Measured properties

LiNi0.77Co0.1Mn0.1Cr0.03O2 (2p3/2, fitted Cr3+ component, C 1s = 284.6 eV, for Cr) was studied experimentally, and its core-level binding energy equals 575.3 eV.
As measured, CaO (2p3/2, for Ca) is found to have a core-level binding energy of 347.3 eV.